Values from experiment

Measurements on K2PtBr6 (Fm-3m, J1_1 type, for Pt-Br) yield a bond length of 2.463 Å. Measurements on EuOBr (P4/nmm, PbFCl type, for Eu-O) yield a bond length of 2.334 Å. By experiment, one obtains for SnS (Cmcm, powder, β, TlI type (B33), for Sn-S, 905 K) a bond length of 2.63 Å. By experiment, one obtains for Gd13Zn58 (Gd13Zn58 type (hP142), for Zn-Gd) a bond length of 2.74 Å. Measurements on CuWO4 (short equatorial bonds of elongated CuO6 octahedron, for Cu-O) yield a bond length of 1.98 Å. By experiment, one obtains for CsMnF3 (Mn(1) site, six equal bonds, for Mn-F) a bond length of 2.12 Å. By experiment, one obtains for GdFe2 (Laves phase, for Fe-Fe) a bond length of 2.61 Å. By experiment, one obtains for U (α, orthorhombic, for U-U) a bond length of 2.77 Å. By experiment, one obtains for Al8FeMg3Si6 (hP18, for Fe-Si) a bond length of 2.42 Å. Measurements on U3Si (I4/mcm, body-centered tetragonal, for U-Si) yield a bond length of 2.92 Å. Measurements on Ti4O7 (P-1, room-temperature triclinic, average over Ti(1) octahedron, for Ti-O, 298 K) yield a bond length of 2.006 Å. By experiment, one obtains for LiBr (crystal at melting point, for Li-Br) a bond length of 2.85 Å.